Laboratory data

compound	optical gap (experimental) [eV]
Ga2O3 (β, floating zone, along b)	4.79